compound, source, density [g/cm³]
U4O9 (cubic), experimental, 11.29
"Pb3(SeO3)Cl4(H2O) (orlandiite, triclinic, calculated from X-ray cell)", experimental, 5.66
NaNO3 (soda nitre), experimental, 2.3
"Fe (polycrystal, electrolytic iron powder, about 99% pure, cold-rolled strip annealed at 700 C)", experimental, 7.86
Mn3Si (high temperature form), experimental, 6.6
"ZnF2(Pb5(CrO4)3SiO4)2 (P-1, hemihedrite)", experimental, 6.43
"ScPO4(H2O)2 (sterrettite, natural mineral, relative density)", experimental, 2.35
"NbGe2 (P6222, CrSi2 type)", experimental, 8.2
Al (solid at the melting point), experimental, 2.55
"Si (Fd-3m, diamond, 99.97% pure, 293 K)", experimental, 2.3283
H2O (ice II), experimental, 1.17
LuPO4 (I41/amd), experimental, 6.53
InI (orthorhombic), experimental, 5.32
"C (Fd-3m, diamond, average of 35 natural diamonds, 298 K)", experimental, 3.5152
V2AlC (polycrystal), experimental, 4.81
"PuSi2 (I41/amd, ThSi2 type, from X-ray cell)", experimental, 9.08